Experimental results

Ta (Im-3m, bcc, 273 to 373 K) | measured | linear thermal expansion coefficient 6.55 10⁻⁶/K
Mg2Al4Si5O18 (ceramic, cordierite, porous, some glassy phase suspected, fired 1350 C 15 h and 1200 C 280 h, 293 to 873 K) | measured | linear thermal expansion coefficient 1.38 10⁻⁶/K